Reported measurements

- Sr0.88Nd0.12CuO2 (P4/mmm, infinite layer): unit cell (lab-measured) a = 3.935 Å, c = 3.413 Å
- HgSb4S8 (livingstonite): unit cell (lab-measured) b = 4.015 Å
- N3P3Cl6: unit cell (lab-measured) a = 14.15 Å, c = 6.19 Å
- H3PO3 (orthorhombic): unit cell (lab-measured) c = 6.845 Å
- NaNO2 (orthorhombic, class mm): unit cell (lab-measured) a = 5.39 Å, b = 5.578 Å, c = 3.57 Å
- CuFeS2 (I-42d, chalcopyrite, 298 K): unit cell (lab-measured) a = 5.25 Å
- K2Cu(H2O)6(SO4)2 (cyanochroite): unit cell (lab-measured) a = 9.066 Å, b = 12.13 Å, c = 6.149 Å
- OsTe2 (marcasite, 77 K): unit cell (lab-measured) a = 5.28 Å, b = 6.402 Å, c = 4.048 Å
- TiO: unit cell (lab-measured) a = 4.15 Å
- K2S2O6: unit cell (lab-measured) a = 9.8 Å, c = 6.3 Å
- Pr (α, hcp, 293 K): unit cell (lab-measured) a = 3.673 Å
- V3Si (Pm-3n, A15, Cr3Si type): unit cell (lab-measured) a = 4.71 Å
- MgC2 (tI6): unit cell (lab-measured) a = 5.55 Å
- Bi2WO6 (russellite): unit cell (lab-measured) a = 5.458 Å, b = 5.438 Å
- Nb0.767Sn0.233 (Pm-3n, powder, A15, annealed at 700 C and quenched): unit cell (lab-measured) a = 5.284 Å
- NdFe5Ga7 (I4/mmm, ThMn12 type): unit cell (lab-measured) a = 8.736 Å, c = 5.1 Å
- Fe3GeTe2 (hexagonal): unit cell (lab-measured) a = 3.991 Å
- Cs2Ce(SO4)3(H2O)3 (orthorhombic): unit cell (lab-measured) a = 9.64 Å, b = 5.5 Å
- Rb2Sn2S8 (α, monoclinic): unit cell (lab-measured) a = 9.788 Å, b = 9.978 Å, c = 14.36 Å
- MgNH (P6/m): unit cell (lab-measured) a = 11.58 Å, c = 3.681 Å
- Nb2C (γ, hcp): unit cell (lab-measured) a = 3.119 Å
- ZnWO4 (wolframite, 298 K): unit cell (lab-measured) a = 4.691 Å, b = 5.72 Å, c = 4.925 Å
- Na8H0.88(CO3)1.44(H2O)2Al6Si6O24 (P63, cancrinite type): unit cell (lab-measured) a = 12.644 Å, c = 5.146 Å
- In (tI2, face-centred tetragonal cell, c/a 1.08): unit cell (lab-measured) a = 4.6 Å